TiO2 (I41/amd, powder, anatase, indirect allowed Tauc plot, Kubelka-Munk, submicron particles, diffuse reflectance Tauc plot) by measurement -> optical gap 3.2 eV
Si0.98H0.02 (amorphous, film, a-Si:H, 2% hydrogen, approximate) by measurement -> optical gap 1.5 eV
MoTe2 (monolayer, direct gap) by measurement -> optical gap 1.1 eV
CuInSe2 (amorphous, film, p-type, 80 nm thick, optical transmission) by measurement -> optical gap 1.2 eV
ZnO (P63mc, film, wurtzite, direct allowed, polycrystalline, Zn-rich, 45 nm thick, ALD at 100 C, Tauc plot, 298 K) by measurement -> optical gap 3.35 eV
WO3 (film, crystalline film, optical absorption) by measurement -> optical gap 2.9 eV
Ge31Se66Te3 (amorphous, film, optical transmission) by measurement -> optical gap 1.86 eV
CdTe (F-43m, film, zincblende, Te/Cd/Te trilayer annealed at 623 K, traces of Cd and Te, optical absorption) by measurement -> optical gap 1.48 eV
As2S3 (amorphous, liquid quenched, 300 K) by measurement -> optical gap 2.32 eV
AgSbSe2 (film, cubic, indirect, polycrystalline film, optical transmittance and reflectance) by measurement -> optical gap 0.95 eV
ZnTe (F-43m, film, zinc blende, nanocrystalline, spectral transmission) by measurement -> optical gap 2.26 eV
ZnO (P63mc, film, wurtzite, direct, doped with 2 at.% Al, sputtered at 275 C, Tauc plot) by measurement -> optical gap 3.41 eV
ZnIn2S4 (powder, direct Tauc plot, sample DI-120 prepared at 120 C, diffuse reflectance) by measurement -> optical gap 2.47 eV
InSb (F-43m, zincblende, direct, 300 K) by measurement -> optical gap 0.18 eV
Sr2MgWO6 (onset of absorption, approximate) by measurement -> optical gap 3.6 eV
TbMn2O5 (ellipsometry) by measurement -> optical gap 1.7 eV
InP (edge taken at absorption coefficient 10 cm-1, optical absorption edge, 300 K) by measurement -> optical gap 1.26 eV
Sr3(VO4)2 (rhombohedral, fundamental absorption boundary, optical absorption) by measurement -> optical gap 3.85 eV
As2Se3 (amorphous, bulk glass, 300 K) by measurement -> optical gap 1.73 eV
MnO2 (powder, indirect Tauc exponent, amorphous to weakly crystalline mesoporous powder, diffuse reflectance Tauc plot, 298 K) by measurement -> optical gap 1.71 eV
As2S3 (crystalline, absorption energy) by measurement -> optical gap 2.6 eV
Ge2Sb2Te5 (film, hexagonal, RF magnetron sputtered) by measurement -> optical gap 0.5 eV
ZnS (F-43m, film, zincblende, RF sputtered, 2 h deposition, optical transmission) by measurement -> optical gap 3.48 eV
CdO (Fm-3m, film, rock salt, n-type) by measurement -> optical gap 2.2 eV